Measured properties

Task: give the experimental result for Na (fit to specific heat at temperatures near the Debye temperature, calorimetric).
Answer: Debye temperature 160 K

Q: What Debye temperature has been measured for KBr (from heat capacity at T near half theta, calorimetric)?
A: 180 K.

Q: What Debye temperature has been measured for K (T = 0 limit, fixed volume, electronic part subtracted, calorimetric, 0 K)?
A: 90.6 K.

Q: What Debye temperature has been measured for Hg (solid, chosen to fit specific heat at 100-300 K, calorimetric, 100 to 300 K)?
A: 95 K.

Task: give the experimental result for La0.1Co4Sb12 (filled skutterudite, nominal filling, 4.9% void occupancy found, diffraction).
Answer: Debye temperature 268 K

Task: give the experimental result for Na (referred to 0 K).
Answer: Debye temperature 156 K

Q: What Debye temperature has been measured for Cu (diffraction, 300 K)?
A: 307 K.

Q: What Debye temperature has been measured for H2O (hexagonal ice, from Hill average of single-crystal elastic constants, elastic, 257 K)?
A: 294.9 K.